compound	density (measured) [g/cm³]
IrBiTe (pyrite-type derivative, 298 K)	12.79
Ca2Mn2B4O7(OH)6 (Pbam, roweite)	2.935
Al(UO2)2(PO4)2(OH)(H2O)8 (C2/c, threadgoldite, from X-ray cell)	3.33
As (γ (yellow, cubic), 291 K)	2.026
FeSe2 (Pa-3, dzharkenite, pyrite type, from X-ray cell)	7.34
Pb (cast)	11.34
Ca3SiO5 (hatrurite)	3.02
Al2SiO5 (Pnnm, andalusite, given as specific gravity)	3.18
Hg3CrO4S2 (P21/c, edoylerite)	7.13
Ca2SiO4	3.27
RuSe2 (Pa-3, pyrite)	8.25
ZnGeAs2 (298 K)	5.26
KAlSi3O8 (high sanidine)	2.552
Sn	7.29
CuCN (orthorhombic)	2.91
Mo2N (γ, fcc)	9.46
C60 (fcc)	1.72
KAlSi3O8 (C2/m, orthoclase, specific gravity)	2.5
In0.33Sm3GeS7 (hexagonal, calculated from X-ray cell)	5.197
NiS (β)	5.6
Sc (hexagonal)	2.989
Pb9As4S15 (R3m, gratonite, calculated from X-ray cell)	6.17
KAlSiO4 (kaliophilite, hexagonal)	2.5
MgHPO4(H2O)7 (288 K)	1.73